| compound | unit cell, experimental |
|---|---|
| NaSeH (rhombohedral, hexagonal cell, 298 K) | a = 4.66 Å, c = 9.52 Å |
| PdPb2 (I4/mcm, C16) | a = 6.865 Å, c = 5.844 Å |
| CsCdTbSe3 (153 K) | a = 4.261 Å, b = 15.832 Å, c = 11.11 Å |
| Ag4Hg2GeSe6 (γ, orthorhombic) | a = 7.643 Å, b = 7.641 Å, c = 10.806 Å |
| RbCuCl3 (P63/mmc, powder, α, 390 K) | a = 6.978 Å, c = 6.156 Å |
| UB2 (hexagonal) | a = 3.14 Å, c = 3.99 Å |
| Na2Sr2Al2(PO4)F9 (bøggildite, monoclinic) | c = 18.52 Å |
| U2FeS5 (monoclinic) | a = 14.697 Å, b = 6.326 Å, c = 7.024 Å |
| KTiOAsO4 | b = 6.56 Å |
| TlGaGeSe4 (monoclinic) | a = 13.583 Å, b = 7.402 Å, c = 30.741 Å |
| Cd3Sb2 (orthorhombic) | a = 8.4 Å, b = 7.89 Å, c = 12 Å |
| NaZn(OH)3 (P42bc, 190 K) | a = 10.839 Å, c = 5.308 Å |
| MnO (Fm-3m, rock-salt, 80 K) | a = 4.43 Å |
| Mg2(PO4)F (wagnerite) | a = 11.945 Å, b = 12.717 Å, c = 9.7 Å |
| TbMnO3 (orthorhombic perovskite (GdFeO3 type)) | a = 5.297 Å, b = 5.831 Å, c = 7.403 Å |
| Cu2SiS3 (L.T., 298 K) | a = 5.29 Å, c = 10.156 Å |
| NaIO3 (distorted perovskite, orthorhombically distorted cell) | a = 5.75 Å, b = 6.37 Å |
| Ba(NO2)2(H2O) | a = 7.05 Å |
| TlSbSe2 (orthorhombic) | a = 4.18 Å, b = 4.5 Å, c = 12 Å |
| Sc2AlB6 (Y2ReB6 type) | a = 8.936 Å, b = 11.228 Å, c = 3.432 Å |
| CrB | a = 2.96 Å, b = 7.81 Å, c = 2.94 Å |
| Zn(NH3)2F2 | a = 7.534 Å, b = 4.283 Å, c = 12.02 Å |
| Gd0.29Ta0.87W0.13O3 (orthorhombic perovskite) | a = 3.869 Å, b = 3.858 Å, c = 7.738 Å |
| SrTi0.9Fe0.1O3 (film, perovskite, strained sol-gel polycrystalline film on LaNiO3/Si(100), nominal composition, 298 K) | a = 3.876 Å |